Measured properties

| compound | zone-centre TO phonon [THz], experimental |
|---|---|
| Si (n-doped, zone-centre optical phonon, under photoexcitation) | 15 |
| ZnTe (given as lowest optical phonon mode) | 5.3 |